Values from experiment

When Ru (298.15 K) is measured, the standard entropy is 28.535 J/(mol K).
When B10H14 (298 K) is measured, the standard entropy is 177 J/(mol K).
When LiCl(H2O) (298 K) is measured, the standard entropy is 103.8 J/(mol K).
Researchers measured NbC (cubic, 298 K) and found that its standard entropy is 35.4 J/(mol K).
Researchers measured GaP (298 K) and found that its standard entropy is 52.3 J/(mol K).
Researchers measured CaSO4 and found that its standard entropy is 105.23 J/(mol K).
Researchers measured BaCl2(H2O) (298 K) and found that its standard entropy is 167 J/(mol K).
When PbO (P4/nmm, litharge, 298.15 K) is measured, the standard entropy is 66.5 J/(mol K).
When SrH2 is measured, the standard entropy is 50 J/(mol K).
When LiI(H2O)3 is measured, the standard entropy is 250 J/(mol K).
When Cu6As4S9 (298 K) is measured, the standard entropy is 673 J/(mol K).
Researchers measured MgO (at constant pressure, 300 K, 300 K) and found that its standard entropy is 27.18 J/(mol K).